formula, source, Néel temperature [K]
MnAs0.97P0.03, experimental, 205
Mn (bulk), experimental, 96